Reported measurements

[measured] Zn (from measured elastic properties): transverse speed of sound = 2410 m/s
[measured] Si (polarised in (100) plane, along [100]): transverse speed of sound = 5843 m/s